Researchers measured Li2CuO2 (Immm, for Li-O) and found that its bond length is 1.93 Å.

Researchers measured Mo3S4 (mean distance within Mo6 cluster, for Mo-Mo) and found that its bond length is 2.78 Å.